[measured] Si (derived from measured stiffness coefficients, along [111]): Young's modulus = 186 GPa
[measured] Mo (bcc): Young's modulus = 346 GPa
[measured] Si3N4 (ceramic): Young's modulus = 320 GPa
[measured] SiO2 (amorphous, fused silica, fused silica sample II): Young's modulus = 74 GPa